Laboratory data

[lab-measured] Ni2P (C22 type): unit cell = a = 5.86 Å, c = 3.37 Å
[lab-measured] C2N2(CH2) (orthorhombic): unit cell = a = 7.625 Å, b = 4.49 Å, c = 4.047 Å
[lab-measured] Gd3Ni0.5SnS7 (hexagonal): unit cell = a = 9.701 Å, c = 6.178 Å
[lab-measured] MgCO3(H2O)3 (nesquehonite): unit cell = a = 12.112 Å, b = 5.365 Å, c = 7.697 Å
[lab-measured] Na4PuO5 (α, cubic): unit cell = a = 4.718 Å
[lab-measured] La0.66Ca0.33MnO3 (perovskite, perovskite subcell): unit cell = a = 3.86 Å
[lab-measured] NaDySe2 (R-3m, NaFeO2 type): unit cell = a = 4.124 Å, c = 20.83 Å
[lab-measured] Pu (γ, 585 K): unit cell = a = 3.154 Å, b = 5.786 Å, c = 10.229 Å
[lab-measured] Al2Si2O5(OH)4 (kaolinite, triclinic): unit cell = a = 5.14 Å, b = 8.93 Å
[lab-measured] NaLaNb2O7 (I4/mmm, Dion-Jacobson): unit cell = a = 3.902 Å, c = 21.183 Å
[lab-measured] Fe10Si2C3: unit cell = a = 11.7 Å, c = 10.8 Å
[lab-measured] SmCu2Sn2 (P4/nmm, CaBe2Ge2 type): unit cell = a = 4.401 Å, c = 10.095 Å